Experimental results

Q: What reflectance has been measured for TiN0.8C0.2 (at 400 nm)?
A: 29 %.

Q: What reflectance has been measured for AsS (realgar, white light (3050 K source), relative to pyrite 54.5%, 298 K)?
A: 18 %.

Task: give the experimental result for Ag (at 700 nm, native silver).
Answer: reflectance 91 %

Task: give the experimental result for Cd (at 1600 nm).
Answer: reflectance 95 %

Task: give the experimental result for Zr (at 10000 nm, electron-beam melted, polished, rms roughness 0.19 um, 298 K).
Answer: reflectance 92 %

Task: give the experimental result for FeCr2O4 (Fd-3m, at 700 nm, chromite).
Answer: reflectance 12 %

Q: What reflectance has been measured for Os (at 1060 nm)?
A: 61 %.

Task: give the experimental result for Cu4Fe5S8 (at 400 nm, haycockite, R1, polished section).
Answer: reflectance 14 %

Task: give the experimental result for Au (visible light).
Answer: reflectance 76 %

Q: What reflectance has been measured for AgBr (at 94000 nm, residual-ray band)?
A: 40 %.

Task: give the experimental result for H2O (at 1500 nm, ice, incidence about 15 degrees).
Answer: reflectance 1.6 %

Q: What reflectance has been measured for Pd (at 650 nm, specular)?
A: 63 %.